Experimental results

Al2O3 (R-3c, corundum) by measurement -> density 4 g/cm³